Experimental results

compound, source, shear modulus [GPa]
"Si (Fd-3m, diamond, along [100])", lab-measured, 79